## Ca10(PO4)6F2 (apatite, 298.15 K)
Measured results
standard entropy: 775.7 J/(mol K)

## ZnSO4 (orthorhombic)
Measured results
standard entropy: 110 J/(mol K)

## Ca3(PO4)2 (whitlockite, 298 K)
Measured results
standard entropy: 236 J/(mol K)

## Ti (P63/mmc, hcp, 298 K)
Measured results
standard entropy: 30.66 J/(mol K)

## S (crystal II, 298.15 K)
Measured results
standard entropy: 32.07 J/(mol K)

## K2WO4 (monoclinic)
Measured results
standard entropy: 170 J/(mol K)

## CaC2 (CaC2 type, 298 K)
Measured results
standard entropy: 70.3 J/(mol K)

## GaSe (298 K)
Measured results
standard entropy: 70.29 J/(mol K)

## HgSe (α, selected value, weighted second and third law average, 298 K)
Measured results
standard entropy: 98.5 J/(mol K)

## CaCO3 (Pnma, aragonite, 298 K)
Measured results
standard entropy: 93.9 J/(mol K)

## ZnSO4(H2O)6 (C2/c, 298 K)
Measured results
standard entropy: 355.9 J/(mol K)

## Pu (α, monoclinic)
Measured results
standard entropy: 55 J/(mol K)

## La2Se3 (cubic, 298 K)
Measured results
standard entropy: 202.2 J/(mol K)

## MgCl2 (298 K)
Measured results
standard entropy: 89.63 J/(mol K)

## U4O9 (β, phase stable above 348 K, value referred to 298.15 K, 298.15 K)
Measured results
standard entropy: 342 J/(mol K)

## Ba(ClO4)2(H2O)3
Measured results
standard entropy: 393.3 J/(mol K)

## CoSb (hexagonal, 298 K)
Measured results
standard entropy: 70.7 J/(mol K)

## B2O3 (298 K)
Measured results
standard entropy: 53.85 J/(mol K)

## W (cubic)
Measured results
standard entropy: 33 J/(mol K)

## RbBrO3 (298 K)
Measured results
standard entropy: 161.1 J/(mol K)

## Sr (298 K)
Measured results
standard entropy: 55.69 J/(mol K)

## C (diamond, 298 K)
Measured results
standard entropy: 2 J/(mol K)

## Cr (Im-3m, bcc, 298 K)
Measured results
standard entropy: 23.62 J/(mol K)

## Ca (Fm-3m, fcc, 298.15 K)
Measured results
standard entropy: 42.54 J/(mol K)

## Ag2S (rhombic, 298 K)
Measured results
standard entropy: 144.01 J/(mol K)

## WO2 (298.15 K)
Measured results
standard entropy: 50.54 J/(mol K)

## ThSi2 (hexagonal, 298 K)
Measured results
standard entropy: 82 J/(mol K)

## Cr5B3 (tetragonal, 298 K)
Measured results
standard entropy: 137.7 J/(mol K)

## NaAlSiO4 (carnegieite, 298 K)
Measured results
standard entropy: 118.7 J/(mol K)

## Si (298.15 K)
Measured results
standard entropy: 18.33 J/(mol K)

## Cu2S (α, 298 K)
Measured results
standard entropy: 119 J/(mol K)

## Yb2O3 (298 K)
Measured results
standard entropy: 133.05 J/(mol K)